Experimental results

Ge0.25Se0.65Te0.10 (amorphous) was studied experimentally, and its optical gap equals 1.73 eV. As measured, BaSnO3 (La-doped, made by solid state reaction) is found to have an optical gap of 4.05 eV. As measured, SnO2 (film, 4e+20 carriers per cm³, doped with 1.4 mol% Sb, oxygen-deficient, degenerate n-type) is found to have an optical gap of 4.3 eV. As measured, CrO3 (crystalline) is found to have an optical gap of 2.0 eV. CdS (film, chemical bath deposited, annealed 400 C in O2 or H2/Ar, optical absorption edge) was studied experimentally, and its optical gap equals 2.28 eV. Zn1.44GeN2.08O0.38 (P63mc, powder, wurtzite, diffuse reflectance) was studied experimentally, and its optical gap equals 2.7 eV. As measured, CdTe (amorphous, film, direct, 2000 A thick evaporated film, optical transmission) is found to have an optical gap of 1.5 eV. As2Se3 (amorphous, Tauc gap, 298 K) was studied experimentally, and its optical gap equals 1.76 eV. As measured, ZnO (P63mc, film, wurtzite, nanostructured film, annealed at 500 C, UV-vis absorption edge) is found to have an optical gap of 3.3 eV. As measured, CdO (film, 1 M% Ag-doped, SILAR-grown) is found to have an optical gap of 2.34 eV. Ta2O5 (amorphous, film, sputtered, Tauc-Lorentz gap, approximate value for all samples, spectroscopic ellipsometry) was studied experimentally, and its optical gap equals 4.1 eV. Si (amorphous, film) was studied experimentally, and its optical gap equals 1.4 eV. As measured, SnO2 (film, undoped, direct transition, optical absorption) is found to have an optical gap of 4.11 eV. As measured, Si0.063Ge0.937 (amorphous, film, hydrogenated (a-SiGe:H), Tauc gap, Ge fraction from XPS, Tauc plot) is found to have an optical gap of 1.22 eV. Ga2O3 (β, Mg-doped (010) substrate, direct absorption edge, polarised along the given axis, spectroscopic ellipsometry, along c) was studied experimentally, and its optical gap equals 4.46 eV. As measured, Ga2O3 (β, absorption edge, E parallel to [100], along [100]) is found to have an optical gap of 4.59 eV. CdSe (film, absorption onset, UV-Vis spectroscopy) was studied experimentally, and its optical gap equals 1.7 eV. As measured, Fe2O3 (R-3c, film, hematite, direct, spray-pyrolysis film, optical absorption Tauc plot) is found to have an optical gap of 2.15 eV. CeO2 (onset of long-wave absorption edge, optical absorption, 298 K) was studied experimentally, and its optical gap equals 3.16 eV. CdO (film, direct, chemical bath deposited, annealed at 400 C for 1 h, UV-VIS absorption Tauc plot) was studied experimentally, and its optical gap equals 2.05 eV. As measured, CrSi2 (film, indirect transition, Kumar plot) is found to have an optical gap of 0.36 eV. As measured, BiSeBr (light polarised E parallel to c) is found to have an optical gap of 1.5 eV. CuWO4 (film, wolframite, polycrystalline, annealed at 500 C, photocurrent spectroscopy Tauc plot) was studied experimentally, and its optical gap equals 2.2 eV. LaMnO3 (distorted perovskite, approximate value) was studied experimentally, and its optical gap equals 1.0 eV. Zn0.795Mg0.205O (film, Al-doped, degenerate n-type, co-sputtered, Tauc plot, 298 K) was studied experimentally, and its optical gap equals 3.9 eV. As measured, BiOCl (undoped photocatalyst) is found to have an optical gap of 3.29 eV. B (R-3m, β-rhombohedral, indirect, from square root of absorption plot, optical absorption, 298 K) was studied experimentally, and its optical gap equals 1.5 eV. As measured, ZnO (film, 1.4e+20 carriers per cm³, Al-doped, aerosol-assisted CVD from methanol) is found to have an optical gap of 3.25 eV. As measured, SnO2 (film, as-deposited magnetron sputtered, nanocrystalline (4 nm), 15.5% porosity, nominally SnOx, optical transmission) is found to have an optical gap of 4.05 eV. As measured, ZnO (P63mc, film, wurtzite, 300 K) is found to have an optical gap of 3.2 eV. As measured, Si (amorphous, film, hydrogenated a-Si:H, PECVD, about 1 um thick, Tauc plot) is found to have an optical gap of 1.75 eV. BeSe (film, not established whether direct or indirect, reflection, 298 K) was studied experimentally, and its optical gap equals 5.6 eV.